Researchers measured K (sublimation energy of the metal) and found that its cohesive energy is 19.4 kcal/mol.
When C (graphite, enthalpy of atomisation at 0 K, 0 K) is measured, the cohesive energy is 169.6 kcal/mol.
When Ni (heat of atomization) is measured, the cohesive energy is 101.61 kcal/mol.
When Sn (standard enthalpy of formation of gaseous atoms) is measured, the cohesive energy is 72.2 kcal/mol.
Researchers measured EuS (298 K) and found that its cohesive energy is 204.8 kcal/mol.
Researchers measured Rb (sublimation enthalpy at 298 K, 298 K) and found that its cohesive energy is 20.5 kcal/mol.
Researchers measured Li (heat of sublimation at 25 C, 298 K) and found that its cohesive energy is 36.44 kcal/mol.
Researchers measured Ar (solid, sublimation enthalpy at melting point) and found that its cohesive energy is 1.8 kcal/mol.